Laboratory data

formula, source, formation enthalpy [kJ/mol]
"LuF3 (orthorhombic, 298 K)", lab-measured, -1680
(NH4)2SnCl6 (298 K), lab-measured, -1237
CuCl2 (298 K), lab-measured, -224
"YCl3 (γ, 298 K)", lab-measured, -982
"Cu3AsS4 (enargite, 298.15 K)", lab-measured, -179
AgF(H2O), lab-measured, -503.99
"Al2O3 (γ, 298 K)", lab-measured, -1653.5
NaSbF6 (298 K), lab-measured, -2060
Cu2S, lab-measured, -79.5
H2S2O7, lab-measured, -1272
"LiB3O5 (orthorhombic, 298 K)", lab-measured, -2335.9
CaH2 (298 K), lab-measured, -195
TlNO3 (298 K), lab-measured, -243.93
Ca3N2 (298 K), lab-measured, -439.3
MgWO4 (298 K), lab-measured, -1516
Hg(CNO)2 (fulminate), lab-measured, 267.8
"HgS (F-43m, metacinnabar, 298 K)", lab-measured, -52.9
CsClO4 (298 K), lab-measured, -434.7
Zr6Si5 (298 K), lab-measured, -856
HfO2 (298 K), lab-measured, -1113
NiSe1.143, lab-measured, -79.7
"Al6Si2O13 (mullite, 298.15 K)", lab-measured, -6810.4
Fe3C (298 K), lab-measured, 24.996
LiN3, lab-measured, 11